formula	thermal conductivity (measured) [W/(m K)]
Fe (Armco iron, commercial purity)	73
ZrN (ceramic, pressed and sintered, 298 K)	14
Au (bonding wire)	311
Sm (polycrystal, 573.2 K)	14
Cu0.893Ni0.107	59
CaO (nonporous, 673 K)	9.17
Au (800 K)	284
UBi (300 K)	21
Bi (under normal conditions)	7.87
Au (498 K)	310
LaCrO3 (473 K)	5
Ti (273 K)	22.4
Ni (473 K)	74.2
Y2O3 (cubic, 300 K)	13.5
Cu (113 K)	452
TaN (100 K)	2.2
Al2O3 (R-3c, α)	30.1
CaMg(CO3)2 (dolomite, mineral cement in sandstone, 293 K)	5.3
Mg (373 K)	159.3
C (monolayer, graphene, suspended single layer, in the basal plane, 500 K)	710
SiO2 (amorphous, fused quartz, 800 K)	2.17
Sm3Au3Sb4 (I-43d, Y3Au3Sb4 type, lattice part, lowest value)	1.5
Na2S2O3(H2O)5	1.2
BaB6 (293 K)	36.4